Measurements on Si (pure, lattice-scattering limited, 300 K) yield a hole mobility of 480 cm²/(V s). By experiment, one obtains for AgInTe2 a hole mobility of 100 cm²/(V s). By experiment, one obtains for Si (diamond structure, 293 K) a hole mobility of 500 cm²/(V s). Measurements on Ba7.58Eu0.22Ga15.85Sn30.39 (I-43m, 2e+20 carriers per cm³, type-VIII clathrate, p-type, Ga flux, Hall, 300 K) yield a hole mobility of 1.38 cm²/(V s).